Measured properties

formula, source, isomer shift [mm/s]
"Mg3TeO6 (dilute 129I from Te decay in source, relative to ZnTe, for I)", measured, -3.49
"YSr2Cu2.6Fe0.4O7 (relative to alpha-Fe; doublet III, octahedral Fe on Cu(1) site; oxygen content nominal, for Fe, 298 K)", measured, 0.12
"GaAs (vs CuI; dilute 129I impurity from implanted 129mTe, as-implanted non-substitutional site, for I, 4.2 K)", measured, -0.92
"FeNiF5(H2O)7 (relative to metallic Fe, for Fe, 80 K)", measured, 0.53
"Gd (155Gd 87 keV line, absorber relative to source of Gd in Sm metal, for Gd)", measured, -0.12
"Fe83P6B11 (amorphous, average, relative to pure iron, for Fe, 298 K)", measured, 0.1
"FeCO3 (siderite, against alpha-Fe; natural mineral in paleosol, for Fe)", measured, 1.23
"Ag2CdSnSe4 (relative to BaSnO3 source, for Sn)", measured, 1.47
"KAuBr4(H2O)2 (relative to 197Au in Pt source at 4.2 K, for Au, 4.2 K)", measured, 0.67
"FeS2 (Pa-3, powder, pyrite, against alpha-Fe at room temperature; mineral in coal, gamma-irradiated 284 Gy, for Fe, 90 K)", measured, 0.38
"FeTiO3 (ilmenite, relative to sodium nitroprusside; ilmenite component in lunar fines, for Fe, 78 K)", measured, 1.45
"YCo12B6 (relative to alpha-Fe foil, 18g site, 0.5 wt% 57Fe, for Fe, 298 K)", measured, -0.13
"Li3.74Ti2.83Fe0.13O7 (Pnma, ramsdellite, vs alpha-Fe; octahedral Fe(II), 16% subspectrum; electrochemically lithiated, for Fe)", measured, 0.95
"Y6(Fe0.2Mn0.8)23 (powder, relative to alpha-Fe foil, for Fe, 293 K)", measured, -0.13
"FeNb0.5W0.5O4 (Fe2+ doublet, relative to Rh matrix, for Fe, 77 K)", measured, 1.12
"Au (relative to 197Pt source (Pt host); approximate; gold-rich surface layer of ancient coin, for Au, 4.2 K)", measured, -1.23
"Ag3Fe(CN)6 (relative to sodium nitroprusside, for Fe, 298 K)", measured, 0.12
"AgFeS2 (I-42d, powder, chalcopyrite, magnetic sextet, relative to metallic iron at 300 K, for Fe, 298 K)", measured, 0.21
"(NH4)3SbCl6 (relative to 121Sb in SnO2, for Sb, 80 K)", measured, -16.8
"MnTe2 (against 125I/Cu, for Te, 90 K)", measured, 0
"Cu6Fe2SnS8 (mawsonite, against SnO2; tetrahedral Sn4+, for Sn, 298 K)", measured, 1.46
"Os (189Os 36.2 keV transition, relative to 189Ir metal source, for Os)", measured, -0.41
"FeO (against bcc Fe, for Fe, 295 K)", measured, 0.93
"Te (relative to I-125 in Cu source, for Te)", measured, 0.67